Reported measurements

## In0.406Sn0.043O0.551 (film, 3d3/2, for Sn, 298 K)
Measured results
core-level binding energy: 494.8 eV

## K2TiF6 (2p3/2, for Ti)
Measured results
core-level binding energy: 464 eV

## Ni2O3 (2p3/2, for Ni)
Measured results
core-level binding energy: 855 eV

## PbO (O 1s, average of database entries, for O)
Measured results
core-level binding energy: 529.4 eV

## Ti (M1, for Ti)
Measured results
core-level binding energy: 59 eV

## TiC (C 1s, referenced to hydrocarbon C 1s at 285.0 eV, for C)
Measured results
core-level binding energy: 281.6 eV

## Pd0.402Ag0.598 (3d5/2, for Pd)
Measured results
core-level binding energy: 334.8 eV

## Cu (2p1/2, for Cu)
Measured results
core-level binding energy: 952 eV

## AgCl (powder, 2p1/2, for Cl)
Measured results
core-level binding energy: 199.8 eV

## Cu2ZnSnS4 (2p3/2, for Cu)
Measured results
core-level binding energy: 932 eV

## Tb (5p, unsplit, for Tb)
Measured results
core-level binding energy: 26 eV

## Ta2O5 (amorphous, film, 1s, for O)
Measured results
core-level binding energy: 530.6 eV